Reported measurements

Ge2Sb2Te5 (hexagonal, indirect, r = 2, approximate, Tauc plot) | experimental | optical gap 0.5 eV
SnO2 (E perpendicular to c, in the basal plane, 298 K) | experimental | optical gap 3.5 eV
BiOCl (powder, tetragonal, direct, hydrothermal octagonal micron-size plates exposing (010), UV-vis diffuse reflectance) | experimental | optical gap 3.3 eV
GaP (cubic, fundamental absorption edge, photoacoustic spectroscopy) | experimental | optical gap 2.3 eV
GaAs (near-intrinsic, 300 K) | experimental | optical gap 1.4 eV
CdTe (F-43m, film, zincblende, direct, 5450 A thick polycrystalline evaporated film, optical transmission) | experimental | optical gap 1.5 eV
TiO2 (amorphous, film, indirect Tauc fit, spin-coated, annealed at 300 C, porous, Tauc plot) | experimental | optical gap 3.5 eV
InP (direct, optical absorption edge, 4 K) | experimental | optical gap 1.4 eV
TiO2 (powder, anatase, mesoporous powder, Tauc exponent 1/2 (direct allowed), diffuse reflectance Tauc plot) | experimental | optical gap 3.2 eV
B0.42C0.10H0.48 (amorphous, film, cathode-mounted plasma-deposited a-B:C:H, optical absorption) | experimental | optical gap 3.0 eV
ZnO (film, Al-doped (AZO), 3 layers, about 120 nm thick, optical absorption edge) | experimental | optical gap 3.2 eV
TiO2 (amorphous, film, direct Tauc fit, spin-coated, as deposited, porous, Tauc plot) | experimental | optical gap 3.9 eV
Cu2ZnGeS4 | experimental | optical gap 2.3 eV
Cu2O (film, undoped, SILAR-grown) | experimental | optical gap 1.9 eV
B (R-3m, α-rhombohedral, indirect allowed interband transition, optical) | experimental | optical gap 2.1 eV
MoO3 (absorption edge from [F(R)hv]^2 plot, UV-Vis diffuse reflectance) | experimental | optical gap 3.4 eV